RuAsS has a wider band gap (1.2 eV) than RuSb₂ (0.3 eV).